| compound | unit cell, lab-measured |
|---|---|
| Cd2SnO4 (Sr2PbO4 type, 298 K) | a = 5.568 Å, b = 9.887 Å, c = 3.193 Å |
| Rb2Mn3S4 (powder, Cs2Mn3S4 type) | a = 5.845 Å, b = 11.21 Å, c = 13.66 Å |
| NbC (Fm-3m, rock salt) | a = 4.477 Å |
| Sr (P63/mmc, β, hcp, high-temperature phase, 215-605 C) | a = 4.31 Å, c = 7.05 Å |
| In2ZnSe4 (I-42m, defect zincblende, MgIn2Te4 type) | a = 5.71 Å, c = 11.449 Å |
| HfO2 (P42/nmc, tetragonal, fluorite-type cell, at high temperature (1760, unit not stated)) | a = 5.15 Å, c = 5.295 Å |
| Mn1.4Fe0.6SiS4 (orthorhombic) | a = 12.651 Å, b = 7.361 Å, c = 5.899 Å |
| CsNd(SO4)2(H2O)4 | a = 6.663 Å, b = 19.037 Å, c = 8.857 Å |
| Nb0.834Rh0.166 (α Nb solid solution) | a = 3.25 Å |
| InPO4(H2O)2 (β, monoclinic) | b = 10.229 Å |
| MgPt3O6 (powder, orthorhombic) | a = 9.928 Å, b = 7.115 Å, c = 6.304 Å |
| LaSc3(BO3)4 (monoclinic C2/c) | a = 7.727 Å, b = 9.84 Å, c = 12.046 Å |
| BaAl2Si2O8 (celsian, monoclinic) | a = 8.627 Å, b = 13.045 Å, c = 14.408 Å |
| CoNi2S4 (Fd-3m, spinel) | a = 9.418 Å |
| SiO2 (low quartz) | a = 4.913 Å, c = 5.404 Å |
| La0.9Ca0.1CrO3 (powder, orthorhombic GdFeO3 type, rhombohedral phase also present) | a = 5.488 Å, b = 5.461 Å, c = 7.728 Å |
| Pt (fcc) | a = 3.924 Å |
| SmF2 (Fm-3m, CaF2 type) | a = 5.869 Å |
| (O2)2Ti7F30 (P-3) | a = 10.192 Å, c = 6.5 Å |
| CuCe3GeS7 (hexagonal) | c = 5.835 Å |
| CsO2 (powder, tetragonal) | a = 6.28 Å |
| Mg5Ga2 (orthorhombic D8g) | a = 13.72 Å, b = 7.02 Å, c = 6.02 Å |
| SrAlF4(OH)(H2O) (acuminite) | a = 13.223 Å, b = 5.175 Å, c = 14.251 Å |
| Sr3Hg2 (P4/mbm, U3Si2 type) | a = 8.883 Å, c = 4.553 Å |